Measured properties

- Si (amorphous, unhydrogenated a-Si): optical gap (lab-measured) 1.55 eV
- In2O3 (film, 1.2e+21 carriers per cm³, direct-allowed plot, degenerately Sn-doped (ITO), sputtered from target with 10 wt% SnO2, ellipsometry, 298 K): optical gap (lab-measured) 4.1 eV
- TiO2 (I41/amd, film, anatase, direct Tauc plot, deposited at 500 °C on glass, annealed at 500 °C, Tauc plot): optical gap (lab-measured) 3.12 eV
- Si0.293Ge0.707 (amorphous, film, hydrogenated (a-SiGe:H), Tauc gap, Ge fraction from XPS, Tauc plot): optical gap (lab-measured) 1.45 eV
- SnS (film, orthorhombic, doped with 3% Sb, annealed at 573 K, 400 nm thick, UV/Visible absorption): optical gap (lab-measured) 1.5 eV
- BaTaO2N (perovskite, diffuse reflectance): optical gap (lab-measured) 2.0 eV
- InP (approximate, 298 K): optical gap (lab-measured) 1.25 eV
- ZnO (film, Ga-doped (2% Ga2O3 target), sputtered at room temperature, optical transmittance): optical gap (lab-measured) 3.01 eV